Experimental results

Cr (film, electroplated coating, 10-50 um thick) by measurement -> Vickers hardness 900 kgf/mm²
Cr (film, hard chromium plate) by measurement -> Vickers hardness 1000 kgf/mm²
NiAsS (gersdorffite) by measurement -> Vickers hardness 698 kgf/mm²
ZrB2 by measurement -> Vickers hardness 2200 kgf/mm²
Si (eutectic Si particle in cast Al-Si-Cu alloy, 10 gf load) by measurement -> Vickers hardness 1084 kgf/mm²
TaB2 (50 g load, 294 K) by measurement -> Vickers hardness 2000 kgf/mm²
Al2O3 (ceramic, 2.5 kgf load, >99% Al2O3) by measurement -> Vickers hardness 1450 kgf/mm²
Cu60Zr40 (amorphous, melt-spun wire) by measurement -> Vickers hardness 440 kgf/mm²